AgBr (Fm-3m, NaCl type, 300 K) | experimental | elastic constant C11 56.1 GPa